Values from experiment

By experiment, one obtains for GdAl3 a Néel temperature of 17 K.

Measurements on Bi2Fe4O9 (Pbam, polycrystal, broad cusp) yield a Néel temperature of 250 K.

Measurements on GdCl3(H2O)6 yield a Néel temperature of 0.18 K.

By experiment, one obtains for KMnF4(H2O) (C2/c, canted antiferromagnet (weak ferromagnetism)) a Néel temperature of 8.4 K.

Measurements on Sm (upper of two magnetic transitions) yield a Néel temperature of 106 K.

Measurements on Ho (hexagonal, onset of helical (spiral) order) yield a Néel temperature of 133 K.

Measurements on Sr2CoOsO6 (double perovskite, lower transition, Co moments freeze into canted state) yield a Néel temperature of 67 K.

By experiment, one obtains for Nd1.5Ba1.5Cu3O6.88 (Cu sublattice ordering) a Néel temperature of 390 K.